compound & method & resistivity [μΩ cm] \\
\hline
VN (Fm-3m, NaCl type, 298 K) & experiment & 85.9 \\
Mg (printed as conductivity, 473 K) & experiment & 7.491 \\
Ag (Fm-3m, fcc, 99.999% pure or purer bulk, 500 K) & experiment & 2.875 \\
Ag (cubic, 293 K) & experiment & 1.59 \\
K (273 K) & experiment & 6.25 \\
YB6 (ceramic, hot-pressed, extrapolated to zero porosity, 298 K) & experiment & 40 \\
NiNb3S6 (layered crystal, 298 K) & experiment & 220 \\
Cr (conductivity, bulk) & experiment & 13 \\
Pd0.4725Cu0.5275 & experiment & 35 \\
Mo2C (printed as conductivity) & experiment & 70.9 \\
Ni (99% purity) & experiment & 6.8 \\
Ag (293 K) & experiment & 1.59 \\